Reported measurements

Experiments find that Fe2(SO4)3(H2O)7 (at 589 nm, kornelite, middle principal value) has a refractive index of 1.586.